CuNb3O8
Band gap: 1.3 eV

CuIn2Se3.5
Band gap: 1.22 eV